With a bandgap of approximately 2.75 eV, Bi2Sn2O7 is a semiconductor.

K2Na2Sn3S8 is a semiconductor with a bandgap of 2.38 eV.